Laboratory data

| compound | linear thermal expansion coefficient [10⁻⁶/K], experimental |
|---|---|
| NH4H2AsO4 (tetragonal, paraelectric, along a, 293 K) | 28 |
| Y (polycrystal, hcp, typical values, averaged from single-crystal data, 600 K) | 12 |
| Fe2SiO4 (298 to 773 K) | 9.5 |
| Fe (α, 573 to 673 K) | 14 |
| La0.6Sr0.4CoO3 (purely thermal part at constant oxygen content, chemical expansion excluded) | 16 |
| Cu0.978Ni0.022 | 16 |
| BeO (hexagonal, 293 K) | 6.4 |
| Be3Al2Si6O18 (beryl, in the basal plane) | 1.4 |
| Ti3SiC2 (along a) | 8.4 |
| CaSO4(H2O)2 (gypsum, along third axis of thermal ellipsoid, 313 K) | 29 |
| LaPO4 (monazite, 1273 K) | 10 |
| NbC | 7.2 |
| Pt (Fm-3m, fcc, 293.15 K) | 8.9 |
| BeO (average over axes, (2a+c)/3, 301 to 1022 K) | 8.3 |
| Cu0.66Zn0.34 (brass, 65% Cu-35% Zn) | 18 |
| CaZrO3 (ceramic, commercial dielectric ceramic grade, 313 to 673 K) | 8.5 |